Reported measurements

When K2CO3 is measured, the melting point is 899 °C.

Researchers measured La2Rh7 (congruent) and found that its melting point is 1610 °C.

Researchers measured BiBr3 and found that its melting point is 218.5 °C.

When Li4HgSn2Se7 (monoclinic) is measured, the melting point is 661 °C.

When Bi2Te3 is measured, the melting point is 585 °C.

Researchers measured Cs2O (CdCl2 type) and found that its melting point is 490 °C.

When Y3Al5O12 (Ia-3d, garnet, Ce-doped) is measured, the melting point is 1940 °C.

Researchers measured Cr5B3 (incongruent) and found that its melting point is 1900 °C.